{"formula": "ErMoB3 (P21/m, for Er-B)", "source": "experimental", "bond length [Å]": 2.6}
{"formula": "VOBr2 (Immm, powder, for V-O)", "source": "experimental", "bond length [Å]": 1.9}
{"formula": "Pb9Sb8S21 (semseyite, shortest bond, second Sb site, for Sb-S)", "source": "experimental", "bond length [Å]": 2.4}
{"formula": "Sr2N (R-3m, powder, anti-CdCl2 type, for Sr-N)", "source": "experimental", "bond length [Å]": 2.6}
{"formula": "Na2B8O13 (7-coordinate Na site, for Na-O)", "source": "experimental", "bond length [Å]": 2.6}
{"formula": "CsAl(SO4)2(H2O)12 (alum, water H2O(1), second H, for O-H)", "source": "experimental", "bond length [Å]": 0.97}
{"formula": "RbNiF3 (P63/mmc, 6H, Ni(2)-F(2), three bonds, for Ni-F)", "source": "experimental", "bond length [Å]": 2}
{"formula": "K3BP2 (C2/c, for B-P)", "source": "experimental", "bond length [Å]": 1.8}
{"formula": "N2H5Cl (solid, for N-N)", "source": "experimental", "bond length [Å]": 1.4}
{"formula": "SeOF2NbF5 (Pnma, orthorhombic, for Se-O)", "source": "experimental", "bond length [Å]": 1.6}
{"formula": "CuBr (P63mc, wurtzite, average over the four bonds, for Cu-Br)", "source": "experimental", "bond length [Å]": 2.5}
{"formula": "Cs (bcc, for Cs-Cs, 100 K)", "source": "experimental", "bond length [Å]": 5.2}
{"formula": "Cu (fcc, for Cu-Cu, 293 K)", "source": "experimental", "bond length [Å]": 2.6}
{"formula": "YbFeO3 (Pnma, powder, orthorhombic perovskite, Pbnm setting, shortest Fe-O, to O(2), for Fe-O)", "source": "experimental", "bond length [Å]": 2}
{"formula": "I2O5 (P21/c, for I-O)", "source": "experimental", "bond length [Å]": 1.8}
{"formula": "ZnS (F-43m, zincblende, for Zn-S)", "source": "experimental", "bond length [Å]": 2.3}
{"formula": "(NH4)2Cu(SO4)2(H2O)6 (Tutton salt, Cu-O(7), long axial bond, for Cu-O, 203 K)", "source": "experimental", "bond length [Å]": 2.2}
{"formula": "CaCo2P2 (I4/mmm, ThCr2Si2 type, for Ca-P)", "source": "experimental", "bond length [Å]": 3}
{"formula": "MnB2 (P6/mmm, AlB2 type, for B-B)", "source": "experimental", "bond length [Å]": 1.7}
{"formula": "SiC (nearly the same in all polytypes, for Si-C)", "source": "experimental", "bond length [Å]": 1.9}
{"formula": "Tl (α, hP2, for Tl-Tl, 298 K)", "source": "experimental", "bond length [Å]": 3.4}
{"formula": "CsBr (for Cs-Br)", "source": "experimental", "bond length [Å]": 3.7}
{"formula": "CrCl3 (C2/m, monoclinic, longer of two distances, for Cr-Cl)", "source": "experimental", "bond length [Å]": 2.3}
{"formula": "Au4Cl8 (bridging Au(I)-Cl, for Au-Cl)", "source": "experimental", "bond length [Å]": 2.3}